Ge (with Al) by measurement -> Schottky barrier for electrons 0.45 eV
SiC (film, 4H, n-type epilayer, zero bias, approximate value for all samples, with Ni, 298 K) by measurement -> Schottky barrier for electrons 1.63 eV
Ge (n-type, with W) by measurement -> Schottky barrier for electrons 0.37 eV
WSe2 (extracted with tunnelling model assuming 1.3 eV gap, with Pd) by measurement -> Schottky barrier for electrons 0.82 eV
Si (with CoSi) by measurement -> Schottky barrier for electrons 0.68 eV
GaP ((111) face, n-type, chemically etched surface, with Cr, 300 K) by measurement -> Schottky barrier for electrons 1.25 eV
GaAs (n-type, sputtered W contact annealed at 800 C, ideality factor 1.16, with W) by measurement -> Schottky barrier for electrons 0.72 eV
SiC (n-type, highest reported value, with Mo, 300 K) by measurement -> Schottky barrier for electrons 1.3 eV
GaP (n-type; average where reported values spread, with Ni, 300 K) by measurement -> Schottky barrier for electrons 1.27 eV
Si (n-type, epitaxial metal layer, with Cu) by measurement -> Schottky barrier for electrons 0.58 eV
SiC (few-layer graphene contact, with C) by measurement -> Schottky barrier for electrons 0.28 eV
GaAs (n-type, CE surface, with Au, 300 K) by measurement -> Schottky barrier for electrons 0.95 eV
Si ((111) face, n-type, with Ag) by measurement -> Schottky barrier for electrons 0.69 eV
GaAs ((100) face, 1.3e+18 carriers per cm³, n-type, electrodeposited Ru contact, unannealed, with Ru, 298 K) by measurement -> Schottky barrier for electrons 1.24 eV
Si (n-type, approximate typical value, with W) by measurement -> Schottky barrier for electrons 0.66 eV
SiC (P63mc, 4H, few-layer graphene contact, Si sublimation, with C) by measurement -> Schottky barrier for electrons 0.08 eV